formula & method & shear modulus [GPa] \\
\hline
Ti & experiment & 40.8 \\
FeSiO3 (orthopyroxene, 298 K) & experiment & 55.2 \\
CaMg(CO3)2 (dolomite, isotropic polycrystal average) & experiment & 45 \\
Gd & experiment & 21.8 \\
Sr60Mg18Zn22 (amorphous) & experiment & 7.71 \\
LiCl (Fm-3m, rock salt, Hill average of measured single-crystal constants, 295 K) & experiment & 19.23 \\
Be3Al2Si6O18 (beryl, torsion about c, along c) & experiment & 65.4 \\
V2AlC (P63/mmc) & experiment & 116 \\
KAlSi3O8 (orthoclase, natural mineral) & experiment & 24.4 \\
Pb & experiment & 5.3779 \\
Cu (polycrystal, wire hardened by stretching, anisotropic, torsion) & experiment & 38.8 \\
BaSO4 (barite, isotropic average, 298 K) & experiment & 23.2 \\
Na & experiment & 1.86 \\
Ca0.07Ba0.23Co3.95Ni0.05Sb12 (Im-3, polycrystal, filled skutterudite, 96% dense, ball milled and hot pressed, 298 K) & experiment & 55 \\
Be3Al2Si6O18 (beryl, isotropic average, 298 K) & experiment & 79.2 \\
Gd (hexagonal) & experiment & 21.8 \\
Ga2O3 (C2/m, β, Voigt average from measured single-crystal stiffnesses) & experiment & 88 \\
BaSO4 (barite, Voigt-Reuss-Hill average, 298 K) & experiment & 22.8 \\
Mg1.84Fe0.16SiO4 (wadsleyite (β)) & experiment & 108.9 \\
Pb & experiment & 4.8 \\
ZrC (isotropic average) & experiment & 163.5 \\
B2O3 (amorphous, glass) & experiment & 6.7 \\
Al (polycrystal, worked, 0.5% Fe and 0.4% Cu impurity, 291 K) & experiment & 26.7 \\
WC (298 K) & experiment & 270 \\